Experimental results

composition & method & unit cell \\
\hline
Ta2GaC (MAX phase) & experiment & a = 3.1 Å, c = 13.57 Å \\
Na2K2Cu(MoO4)3 (triclinic) & experiment & a = 7.49 Å, b = 9.34 Å, c = 9.36 Å \\
Sr(Co0.33Nb0.67)O3 ((NH4)3FeF6 type ordered perovskite) & experiment & a = 8.01 Å \\
NH4H2PO4 (I-42d, H2_2 tetragonal) & experiment & a = 7.5 Å, c = 7.55 Å \\
NH3OHCl (monoclinic) & experiment & a = 6.95 Å, b = 5.95 Å, c = 7.7 Å \\
GeSe2 (GeSe2(h), GeS2(h) type) & experiment & c = 11.83 Å \\
Sm(OH)2Cl (1s monoclinic) & experiment & c = 6.76 Å \\
Pd2F6 (R-3, LiSbF6 type) & experiment & a = 5.01 Å, c = 14.12 Å \\
Fe0.1Cu0.9 (powder, fcc, ball-milled supersaturated solid solution, nanocrystalline) & experiment & a = 3.62 Å \\
Nd2Al0.9Si2.1O3.9N3.1 (tetragonal M' phase) & experiment & a = 7.77 Å, c = 5.05 Å \\
Cr2B (tetragonal) & experiment & a = 5.18 Å, c = 4.31 Å \\
LaAl3(AsO4)2(OH)6 (arsenoflorencite-(La), trigonal) & experiment & a = 7.03 Å, c = 16.52 Å \\
Er6MnGe2S14 (hexagonal) & experiment & a = 9.68 Å \\
La10S14O (I41/acd, β) & experiment & a = 15.36 Å, c = 20.41 Å \\
NiCo2O4 (Fd-3m, spinel) & experiment & a = 8.11 Å \\
Fe3Zn10 (Im-3m, gamma-brass type) & experiment & a = 8.99 Å \\